- Zr5Si3 (hexagonal, theoretical density): density (measured) 5.88 g/cm³
- CuFeSe2 (I-42d, eskebornite, X-ray density): density (measured) 5.45 g/cm³
- Ca (0 K): density (measured) 1.545 g/cm³
- Na3Mg4AlSi8O22(OH)2 (C2/m, eckermannite, synthetic, calculated from X-ray cell): density (measured) 2.97 g/cm³
- Ga (Cmce, alpha (A11)): density (measured) 5.91 g/cm³
- TiAl (γ): density (measured) 3.83 g/cm³
- Fe5Sb4O12S (P42/mbc, apuanite): density (measured) 5.23 g/cm³
- Tm (given as specific gravity): density (measured) 9.35 g/cm³
- MgF2 (ceramic, hot-pressed): density (measured) 3.17 g/cm³
- NiAsS (gersdorffite): density (measured) 5.82 g/cm³
- NaBO2(H2O)2 (triclinic): density (measured) 1.91 g/cm³
- Ni(NO3)2(H2O)6 (298 K): density (measured) 2.002 g/cm³
- Ba (293 K): density (measured) 3.58 g/cm³
- PbCO3 (Pnma, cerussite, 299 K): density (measured) 6.582 g/cm³
- Ba(Mg0.33Nb0.67)O3 (perovskite-type): density (measured) 6.236 g/cm³
- Mg0.23Fe0.77Al2(PO4)2(OH)2 (scorzalite, natural mineral, Mg:Fe from its analysis): density (measured) 3.327 g/cm³
- BiONO3 (298 K): density (measured) 4.93 g/cm³
- S (beta, monoclinic): density (measured) 1.96 g/cm³
- Ge (cubic, 298 K): density (measured) 5.323 g/cm³
- NaPO3 (sodium polyphosphate (NaPO3)n): density (measured) 2.48 g/cm³
- Cs: density (measured) 1.906 g/cm³
- NaCl (Fm-3m, halite, measured specific gravity): density (measured) 2.168 g/cm³
- Ce0.12Zr0.88O2 (ceramic, tetragonal, typical value, 12 mol% CeO2 TZP): density (measured) 6.2 g/cm³
- Mg3B7O13Cl (boracite, specific gravity of mineral): density (measured) 2.97 g/cm³